Researchers measured Sr2MnWO6 (B-site ordered perovskite) and found that its magnetic order is antiferromagnetic. Researchers measured Cd2FeNbO6 (perovskite) and found that its magnetic order is antiferromagnetic. Researchers measured Ba2Ni2Fe12O22 (Y-type) and found that its magnetic order is ferrimagnetic. Researchers measured Fe2O3 (γ (maghemite, defect inverse spinel)) and found that its magnetic order is ferrimagnetic. Researchers measured Mn3Zn0.5Ge0.5N and found that its magnetic order is antiferromagnetic. Researchers measured HoCrO3 (canted) and found that its magnetic order is antiferromagnetic. Researchers measured YCrO3 and found that its magnetic order is antiferromagnetic. Researchers measured CaMnO3 (orthorhombic perovskite, Type G, spins canted with weak ferromagnetic component) and found that its magnetic order is antiferromagnetic.